Laboratory data

Experiments find that Sn3O2(OH)2 (hydromarchite) has a density of 5 g/cm³.
Experiments find that Tl2SiSe3 (triclinic, X-ray density) has a density of 6.49 g/cm³.
Experiments find that CaSO4(H2O)2 (gypsum) has a density of 2.2 g/cm³.
Experiment gives CaAl4O7 (C2/c, X-ray density) a density of 2.9 g/cm³.
Experiment gives I (A14) a density of 4.933 g/cm³.
Experiments find that BN (P63/mmc, h-BN) has a density of 2.27 g/cm³.
Experiment gives MgF2 (sellaite, X-ray density) a density of 3.174 g/cm³.
Experiments find that U0.747Mo0.253 (bcc, 298 K) has a density of 16.9 g/cm³.
Experiments find that FeSO4(H2O)7 (melanterite) has a density of 1.8972 g/cm³.
Experiment gives Co(CN)2 (298 K) a density of 1.872 g/cm³.
Experiments find that (NH4)4CdCl6 (298 K) has a density of 2.01 g/cm³.
Experiment gives SnS2 (P-3m1) a density of 4.47 g/cm³.
Experiments find that SiO2 (amorphous, vitreous silica aged at 1400 C, 293 K) has a density of 2.203 g/cm³.
Experiment gives Os (293 K) a density of 22.53 g/cm³.